{"formula": "Cs11O3Rb7 (4p3/2, for Rb)", "source": "lab-measured", "core-level binding energy [eV]": 15.3}
{"formula": "Na2MoO4(H2O)2 (3d5/2, referenced to C 1s = 290.0 eV, for Mo)", "source": "lab-measured", "core-level binding energy [eV]": 238.85}
{"formula": "LaB6 (4p3/2, relative to Fermi level, for La)", "source": "lab-measured", "core-level binding energy [eV]": 198}
{"formula": "ZrC (film, 1s, ZrC component in Zr-C coating with 53 at.% C, for C, 298 K)", "source": "lab-measured", "core-level binding energy [eV]": 282.1}
{"formula": "Zn (3s, for Zn)", "source": "lab-measured", "core-level binding energy [eV]": 137}
{"formula": "Ca (3p, for Ca)", "source": "lab-measured", "core-level binding energy [eV]": 25}
{"formula": "Cu2O (2p3/2, for Cu)", "source": "lab-measured", "core-level binding energy [eV]": 932.6}
{"formula": "PdF2 (P42/mnm, rutile, 1s, component 1 of 2, for F)", "source": "lab-measured", "core-level binding energy [eV]": 684.6}
{"formula": "GaAs (3d, sputtered surface, for As)", "source": "lab-measured", "core-level binding energy [eV]": 41}
{"formula": "Pb (4f7/2, for Pb)", "source": "lab-measured", "core-level binding energy [eV]": 136}
{"formula": "WO3 (4f5/2, for W)", "source": "lab-measured", "core-level binding energy [eV]": 37.4}
{"formula": "Pb(OH)2 (4f7/2, for Pb)", "source": "lab-measured", "core-level binding energy [eV]": 138}